Values from experiment

Researchers measured MgS (fcc, 298 K) and found that its unit cell is a = 5.203 Å.

Researchers measured Ti (Im-3m, β, bcc) and found that its unit cell is a = 3.313 Å.

Researchers measured Ca(PO3)2 and found that its unit cell is a = 16.96 Å, b = 7.714 Å, c = 6.996 Å.

When Rh10Nb65Al25 (P42/mnm, sigma) is measured, the unit cell is a = 9.854 Å, c = 5.162 Å.

When Er3Ge1.5S7 (hexagonal) is measured, the unit cell is a = 9.606 Å, c = 5.835 Å.

When Pr2MgNi9 (R-3m, PuNi3 type) is measured, the unit cell is a = 4.993 Å, c = 24.308 Å.

Researchers measured Sr2ZrMnO6 (Fm-3m, double perovskite) and found that its unit cell is a = 7.84 Å.

Researchers measured NbBr4 (orthorhombic) and found that its unit cell is c = 12.85 Å.

When Pb2Ni3Se2 (monoclinic) is measured, the unit cell is b = 5.755 Å, c = 5.608 Å.

Researchers measured LaAu0.85Ga3.15 (I4/mmm, Al4Ba type) and found that its unit cell is a = 4.379 Å, c = 10.633 Å.

When NdFeO3 (powder, 293 K) is measured, the unit cell is a = 5.452 Å, c = 7.767 Å.

When Pb0.596Ba0.404Nb2.037O6 (tetragonal tungsten bronze, unannealed) is measured, the unit cell is a = 12.497 Å, c = 3.96 Å.

When GaAs (zincblende) is measured, the unit cell is a = 5.654 Å.

When Li3GaAs2 (tetragonal) is measured, the unit cell is a = 11.94 Å, c = 12.13 Å.

Researchers measured H3OAsF6 (triclinic, 208 K) and found that its unit cell is a = 4.868 Å, b = 6.471 Å, c = 7.525 Å.

When V4Zn5 is measured, the unit cell is a = 8.91 Å, c = 3.22 Å.